Experimental results

[lab-measured] KAlSi3O8 (K-feldspar): Young's modulus = 62 GPa
[lab-measured] SiO2 (amorphous, fused quartz): Young's modulus = 70 GPa
[lab-measured] ZrO2 (ceramic, density 5.5 g/cm3): Young's modulus = 200 GPa
[lab-measured] MoS2 (suspended thin sheets, average): Young's modulus = 330 GPa
[lab-measured] SiC (ceramic, α, ceramic of density 3.10 g/cm3): Young's modulus = 410 GPa
[lab-measured] Si3N4 (ceramic, sintered, density 3.15 g/cm3): Young's modulus = 330 GPa
[lab-measured] SiC (F-43m, film, 3C, approximate, 50 nm peak indentation depth): Young's modulus = 395 GPa
[lab-measured] Mg (polycrystal, 293 K): Young's modulus = 43 GPa
[lab-measured] SiC (whisker, along whisker axis): Young's modulus = 490 GPa
[lab-measured] Re (polycrystal, as wrought, 293 K): Young's modulus = 464 GPa
[lab-measured] Be (293 K): Young's modulus = 287 GPa
[lab-measured] W (along [100]): Young's modulus = 386 GPa
[lab-measured] Sb (hexagonal): Young's modulus = 56 GPa
[lab-measured] Cu0.706Zn0.294 (70Cu-30Zn brass by weight, 298 K): Young's modulus = 110 GPa
[lab-measured] Ba0.92Ca0.08TiO3 (ceramic, poled, Y33 at constant field, along c, 298 K): Young's modulus = 113 GPa
[lab-measured] Al2O3 (ceramic, technical ceramic, density 3.7 g/cm3): Young's modulus = 300 GPa
[lab-measured] (ZrO2)0.98(Y2O3)0.02 (ceramic, tetragonal, hot-pressed, 9 kHz, 298 K): Young's modulus = 205 GPa
[lab-measured] Ag (298 K): Young's modulus = 76 GPa
[lab-measured] SiC (film, mixed 3C and 4H, pulsed laser deposited on Si(100)): Young's modulus = 300 GPa
[lab-measured] Ti (P63/mmc, hcp, commercially pure): Young's modulus = 102 GPa
[lab-measured] ZnO (polycrystal, hexagonal, 293 K): Young's modulus = 122 GPa
[lab-measured] Fe ((100) face, in-plane modulus, from elastic compliances, along [100]): Young's modulus = 130 GPa
[lab-measured] Mo (polycrystal, bcc, drawn fibre, 25 um diameter, tensile): Young's modulus = 329 GPa
[lab-measured] Ti (commercially pure, grade 2, 373 K): Young's modulus = 103 GPa
[lab-measured] Pr (polycrystal, 298 K): Young's modulus = 37 GPa
[lab-measured] MgO (magnesia): Young's modulus = 310 GPa
[lab-measured] Fe3Al (Fm-3m, DO3, nominal Fe3Al, alloy listed with about 2.5 wt% Cr and 1 wt% Nb): Young's modulus = 140 GPa
[lab-measured] SiO2 (film, approximate, thermal oxide): Young's modulus = 70 GPa
[lab-measured] Ta (polycrystal, 473 K): Young's modulus = 176 GPa
[lab-measured] Rh (Fm-3m, fcc): Young's modulus = 386 GPa
[lab-measured] Fe3Al: Young's modulus = 141 GPa
[lab-measured] Al: Young's modulus = 70 GPa